Researchers measured SnO2 (film, polycrystalline thin film) and found that its work function is 4.8 eV.